Measured properties

composition	band gap (measured) [eV]
Cu2BaSnS4	1.95
CdO (indirect)	0.84
Nb2O5 (approximate value)	3.4
B4C (optical measurements)	2.09
Cu2BaSnS4	1.9
SrS (Fm-3m, halite, 298 K)	4.1
NbO2	0.88
ZnS (host lattice of Ag-doped phosphor)	3.8
AgInS2 (orthorhombic)	1.96
CsInSn2Se6 (trigonal)	1.78
KF (Fm-3m, NaCl structure, approximate value)	11.0
Ag2In2GeS6 (monoclinic)	1.96